Laboratory data

N2H4(HCl) (solid) | measured | formation enthalpy -50 kcal/mol
LiO3(NH3)4 (298 K) | measured | formation enthalpy -135 kcal/mol
KHS | measured | formation enthalpy -63.31 kcal/mol
BaF2 (298 K) | measured | formation enthalpy -287.9 kcal/mol
HgF2 (298 K) | measured | formation enthalpy -95 kcal/mol
ZnO (298 K) | measured | formation enthalpy -84 kcal/mol
AuBr (298.15 K) | measured | formation enthalpy -3.34 kcal/mol
NbSi2 (298 K) | measured | formation enthalpy -32.1 kcal/mol